Reported measurements

(Pb0.7Ca0.3)0.5La0.5(Mg0.5Nb0.5)O3 (ceramic, at microwave frequency) by measurement -> static permittivity 50
PbNb2O6 (ceramic, poled ceramic, along poling axis, constant stress (free)) by measurement -> static permittivity 225